Measured properties

## Fe78.5Pd1.5B20 (amorphous, most probable field, low temperature (80 K or below), for Fe)
Lab-measured results
hyperfine field: 280 kOe